Experimental results

Eu2PdSi3 (AlB2-type hexagonal, ferromagnetic order of minority R1 (2b) Eu sites; R2 sites order antiferromagnetically at lower temperature) by measurement -> Curie temperature 40 K
Ho (ferromagnetic to antiferromagnetic transition, not to paramagnetic) by measurement -> Curie temperature 20 K
NdNi1.20Al0.80 (P-62m, Fe2P type) by measurement -> Curie temperature 17 K
Fe68.5Ni31.5 (fcc) by measurement -> Curie temperature 369 K
Gd1.11Fe4B4 by measurement -> Curie temperature 19 K
YCo4B by measurement -> Curie temperature 375 K
GdMn0.2Fe0.8O2.8F0.2 by measurement -> Curie temperature 625 K
YTiO3 (perovskite) by measurement -> Curie temperature 25 K
CoS2 by measurement -> Curie temperature 110 K
La0.75Ca0.08Sr0.17MnO3 by measurement -> Curie temperature 336 K
Mn1.15Sb1.95Te3.90 (p-type, EDS composition) by measurement -> Curie temperature 44 K
Cr0.18Co0.82S2 by measurement -> Curie temperature 300 K
BaFe12O19 (P63/mmc, magnetoplumbite, crystal-oriented sample, magnetization parallel to c, along c) by measurement -> Curie temperature 732.4 K
Co0.05(LiNb)0.95O3 (film, Co-implanted LiNbO3 surface layer, oxygen-deficient (O3-delta)) by measurement -> Curie temperature 710 K
LuFe2O4 (R-3m, ferrimagnetic transition) by measurement -> Curie temperature 240 K
MnNb3S6 (P6322, ferromagnetic) by measurement -> Curie temperature 33 K